Values from experiment

| composition | formation enthalpy [kJ/mol], lab-measured |
|---|---|
| In2Se3 (hexagonal) | -326 |
| CoS0.89 (298 K) | -94.558 |
| NH4Cl (solid, 298 K) | -315 |
| Yb2(SeO3)3 (from equilibria at 825 to 1050 K, 298 K) | -2779 |
| NiSi2 (298 K) | -86.5 |
| FeS2 (Pnnm, marcasite, 298.15 K) | -169.5 |
| PtS2 | -108.8 |
| Ca4Al2SO10(H2O)12 (monosulfate, 298 K) | -8720 |
| Li2WO4 | -1603 |
| UO2(OH)2 (γ, 298.15 K) | -1531.4 |
| TeO2 (298 K) | -321.96 |
| SnS (298 K) | -107.95 |